{"formula": "PbSO4 (barite type)", "source": "measured", "unit cell": "a = 8.482 Å, b = 5.398 Å, c = 6.959 Å"}
{"formula": "CaFe2As2 (orthorhombic)", "source": "measured", "unit cell": "b = 5.45 Å"}
{"formula": "La0.9Rh4Sb10.2Sn1.8 (Im-3, powder, filled skutterudite)", "source": "measured", "unit cell": "a = 9.258 Å"}
{"formula": "Ru (P63/mmc, hcp, 298 K)", "source": "measured", "unit cell": "a = 2.7 Å, c = 4.28 Å"}
{"formula": "CeCuGa3 (I4mm, powder, BaNiSn3 type, 298 K)", "source": "measured", "unit cell": "a = 4.253 Å, c = 10.45 Å"}
{"formula": "KLaSiS4 (monoclinic)", "source": "measured", "unit cell": "b = 6.6 Å"}
{"formula": "Se(SeCN)2 (orthorhombic)", "source": "measured", "unit cell": "a = 10.07 Å, b = 13.35 Å, c = 4.48 Å"}
{"formula": "Na2Mo6Se6 (P63/m)", "source": "measured", "unit cell": "a = 8.65 Å"}
{"formula": "AgInGeSe4 (orthorhombic)", "source": "measured", "unit cell": "c = 4.233 Å"}
{"formula": "LuBO3 (P63/mmc, H-LuBO3 (vaterite-type))", "source": "measured", "unit cell": "a = 3.727 Å, c = 8.722 Å"}
{"formula": "Sr2ZnGe2OS6 (tetragonal)", "source": "measured", "unit cell": "c = 6.172 Å"}
{"formula": "CoCl2(H2O)2", "source": "measured", "unit cell": "a = 7.256 Å"}